As measured, CoO (film, polycrystalline thin film) is found to have a work function of 4.6 eV. Th (outgassed surface) was studied experimentally, and its work function equals 3.35 eV. Mo (Im-3m, (100) face, bcc) was studied experimentally, and its work function equals 4.4 eV. MoSe2 (monolayer, exfoliated monolayer on graphene/SiC, in ambient air, n-type) was studied experimentally, and its work function equals 4.3 eV. As measured, Sc is found to have a work function of 3.5 eV. Mn was studied experimentally, and its work function equals 3.91 eV. Ru (mean of literature values, surface cleanliness less certain) was studied experimentally, and its work function equals 4.52 eV. Zr was studied experimentally, and its work function equals 3.84 eV. Dy0.03La0.97B6 (effective work function, activated at 1923 K; bulk composition, surface La-enriched, 1873 K) was studied experimentally, and its work function equals 2.94 eV. Te (hexagonal) was studied experimentally, and its work function equals 4.73 eV. As measured, Ni ((111) face) is found to have a work function of 5.42 eV. HfC (2000 K) was studied experimentally, and its work function equals 3.76 eV. SiC (apparent (Richardson) work function) was studied experimentally, and its work function equals 3.5 eV. Cs was studied experimentally, and its work function equals 1.98 eV. As measured, Al (Fm-3m, fcc) is found to have a work function of 4.2 eV. As measured, TaSi2 is found to have a work function of 4.2 eV. As measured, Au (Fm-3m, (100) face, fcc) is found to have a work function of 5.47 eV. Te was studied experimentally, and its work function equals 4.3 eV. As measured, Al is found to have a work function of 4.23 eV. As measured, Pd ((111) face) is found to have a work function of 5.16 eV. As measured, Cu3Ge (film, epitaxial film on sapphire, average value) is found to have a work function of 4.47 eV. LaB6 (Richardson work function) was studied experimentally, and its work function equals 2.68 eV. As measured, Pt (approximate value) is found to have a work function of 5.7 eV. Pt was studied experimentally, and its work function equals 5.6 eV. As measured, Re (P63/mmc, hcp, Richardson constant 52 A/cm2/K2) is found to have a work function of 4.8 eV. SrB6 (effective, Richardson constant only 0.14) was studied experimentally, and its work function equals 2.67 eV. Pt (approximate value, surface cleanliness uncertain) was studied experimentally, and its work function equals 6 eV. Tc (polycrystal) was studied experimentally, and its work function equals 4.88 eV. ZnO (film, ALD film) was studied experimentally, and its work function equals 4.85 eV. InAs ((110) face, cleaved facet) was studied experimentally, and its work function equals 4.9 eV. Nb (polycrystal, from positive/negative ion current ratio, 1853 K) was studied experimentally, and its work function equals 3.91 eV. Ba (value at 0 K) was studied experimentally, and its work function equals 2.5 eV.